Values from experiment

| formula | Young's modulus [GPa], measured |
|---|---|
| Al (isotropic, typical value, 298 K) | 68.9 |
| Be (α, hexagonal) | 293 |
| Al (approximate value, 298 K) | 68.65 |
| SiO2 (amorphous, fused silica, fully dense) | 68 |
| Zn (P63/mmc, hcp) | 97 |
| ZrO2 (ceramic, TZP ceramic) | 200 |
| TiC (derived from single-crystal elastic compliances, along [100]) | 476.2 |
| SiC (fibre) | 430 |